AlO(OH) (boehmite) by measurement -> unit cell a = 2.868 Å, c = 3.692 Å
Rb2PtCl6 (cubic) by measurement -> unit cell a = 9.901 Å
Pb3Bi(VO4)3 (I-43d) by measurement -> unit cell a = 10.733 Å
Hg (tetragonal) by measurement -> unit cell a = 4 Å
NaAl3(PO4)2(OH)4(H2O)2 (wardite, tetragonal) by measurement -> unit cell c = 19.04 Å
UB2 (P6/mmm, AlB2 type) by measurement -> unit cell a = 3.131 Å, c = 3.987 Å
TmSb (Fm-3m, NaCl type) by measurement -> unit cell a = 6.087 Å
TiO (cubic) by measurement -> unit cell a = 4.2 Å
Ta4Co2O (Fd-3m, eta (filled Ti2Ni type)) by measurement -> unit cell a = 11.54 Å
UO2 (Fm-3m, fluorite, very pure sample) by measurement -> unit cell a = 5.457 Å
TiCr2 (cubic) by measurement -> unit cell a = 6.943 Å
YSiO2N (H'-phase, α-wollastonite type, monoclinic (pseudo-hexagonal)) by measurement -> unit cell a = 7.012 Å, b = 12.168 Å, c = 18.202 Å